compound	unit cell (experimental)
Al71.9Cr20.0Si8.1 (P63/mmc, μ′)	a = 20.1 Å, c = 12.4 Å
YBa2Cu3O6.51 (orthorhombic II)	a = 3.838 Å, b = 3.877 Å, c = 11.736 Å
AgCe5S8 (I-43d, Th3P4 type)	a = 8.623 Å
Zn2(SeO3)Cl2 (sophiite)	a = 10.251 Å, b = 15.223 Å, c = 7.666 Å
ScAlCuO4 (R-3m, (1,1)-type)	a = 3.277 Å, c = 24.17 Å
KOsNCl4(H2O)2	a = 9.049 Å, b = 13.171 Å, c = 7.325 Å
Ca(Co0.5Os0.5)O3 (perovskite type, orthorhombic)	a = 5.47 Å, b = 7.7 Å, c = 5.59 Å
Ni21Sb2B6 (Fm-3m, Cr23C6 type (tau))	a = 10.585 Å
CdIn2Te4 (thiogallate)	a = 6.204 Å, c = 12.4 Å
Pb0.87Bi4.08S7 (orthorhombic)	a = 13.27 Å, b = 59.7 Å, c = 4.04 Å
Na3.6Al3.6Si12.4O32(H2O)14 (I41/amd, zeolite Na-P, gismondine type)	a = 9.999 Å, c = 10.07 Å
AgSbTe2 (composition also given as Ag19Sb29Te52, 298 K)	a = 6.078 Å